{"formula": "Co2B (298 K)", "source": "experimental", "resistivity [μΩ cm]": 33}
{"formula": "Pt0.779Rh0.221 (polycrystal, annealed wire, 293 K)", "source": "experimental", "resistivity [μΩ cm]": 20.3}